Values from experiment

Si (migration enthalpy of interstitial metal, intrinsic silicon, approximate, for Co) | measured | activation energy of diffusion 0.4 eV
V (α, for H, 163 to 403 K) | measured | activation energy of diffusion 0.059 eV
Ta (bcc, dilute solution, for C) | measured | activation energy of diffusion 1.7 eV
GaAs (purely thermal diffusion, no current stress, for Be) | measured | activation energy of diffusion 1.8 eV
Ge (interstitial solute, for He) | measured | activation energy of diffusion 0.7 eV
Si (interstitial oxygen, best fit to data from 330 C to melting point, for O) | measured | activation energy of diffusion 2.5 eV
Mg2SiO4 (forsterite, exchange with O2 at 0.02 MPa, for O, 1273 to 1773 K) | measured | activation energy of diffusion 3.9 eV
Zn (P63/mmc, hcp, for Zn) | measured | activation energy of diffusion 0.97 eV
InP (for Co, 873 to 1223 K) | measured | activation energy of diffusion 1.8 eV
Ni (for Be, 1293 to 1673 K) | measured | activation energy of diffusion 2 eV
LiTaO3 (Y-cut, vapor source, for Zn, in the basal plane) | measured | activation energy of diffusion 1.7 eV
GaAs (for Mn, 1013 to 1297 K) | measured | activation energy of diffusion 1.7 eV
Ge (for H, 1073 to 1183 K) | measured | activation energy of diffusion 0.38 eV
Si (interstitial, for Au, 573 to 1373 K) | measured | activation energy of diffusion 0.39 eV
ZnS (zinc pressure 1 atm, for Zn, 1213 to 1303 K) | measured | activation energy of diffusion 3.2 eV
Si (for Al, 1373 to 1673 K) | measured | activation energy of diffusion 3.5 eV
Fe (self-diffusion, for Fe, 1184 to 1665 K) | measured | activation energy of diffusion 2.9 eV
Si (for S, 1248 to 1473 K) | measured | activation energy of diffusion 1.8 eV
SiO2 (amorphous, film, field-aided Cu ion diffusion at 2.5-6 MV/cm, thermal oxide, for Cu) | measured | activation energy of diffusion 1.2 eV
VH0.5 (β, hydrogen jump activation energy, for H) | measured | activation energy of diffusion 0.41 eV
Cu (for Au, 1023 to 1273 K) | measured | activation energy of diffusion 1.9 eV
CdS (self-diffusion, Cd pressure 4 atm, only two temperatures, for S) | measured | activation energy of diffusion 1.9 eV
GaSb (component labelled I, for Fe, 773 to 923 K) | measured | activation energy of diffusion 1.9 eV
Si (for Sc, 1373 to 1523 K) | measured | activation energy of diffusion 3.2 eV
PbCl2 (powder, pressed powder, for Pb, 453 to 543 K) | measured | activation energy of diffusion 1.6 eV
Si (transient enhanced diffusion, supersaturated implanted SPE-regrown layer, not equilibrium, for Bi) | measured | activation energy of diffusion 2 eV
Ge (for Li, 473 to 873 K) | measured | activation energy of diffusion 0.47 eV
Si (Fd-3m, diamond, for Si) | measured | activation energy of diffusion 5.1 eV
Fe (fcc, for Fe, 1373 to 1523 K) | measured | activation energy of diffusion 2.9 eV
Si (for S, 1273 to 1473 K) | measured | activation energy of diffusion 1.8 eV
Si (for B) | measured | activation energy of diffusion 3.8 eV
Si (for Sb) | measured | activation energy of diffusion 4.1 eV